Values from experiment

- CdS (visible spectrum): refractive index (measured) 2.5
- NaCl (rock salt): refractive index (measured) 1.54
- Cs2Co(SO4)2(H2O)6 (at 589 nm, greatest principal value, 298 K): refractive index (measured) 1.5132
- As10.7Ge32.9S56.4 (amorphous, film, at 632.8 nm, unexposed film): refractive index (measured) 2.36
- CaSO4(H2O)0.5 (at 589 nm, α, greatest principal value): refractive index (measured) 1.584
- Na2CO3 (at 589 nm, natrite, middle principal value): refractive index (measured) 1.535
- Th(SO4)2(H2O)8 (at 589 nm, least principal value): refractive index (measured) 1.53
- CaHPO4(H2O)2 (at 589 nm, brushite, single listed index): refractive index (measured) 1.546
- ZnS (at 360 nm, uniaxial crystal, in the basal plane): refractive index (measured) 2.705
- NaH(UO2)2(PO4)2(H2O)7 (at 589 nm, along c): refractive index (measured) 1.57
- PbO(H2O) (Pca21, at 589 nm, orthorhombic): refractive index (measured) 2.229
- LiNbO3 (at 633 nm, in the basal plane): refractive index (measured) 2.272
- Ag (film, at 10000 nm, thick annealed film): refractive index (measured) 10.69
- Rh (at 579 nm): refractive index (measured) 1.54
- Mg(OH)2 (at 589 nm, greatest principal value): refractive index (measured) 1.595
- H2O (at 589 nm, ice, hexagonal, along c): refractive index (measured) 1.3105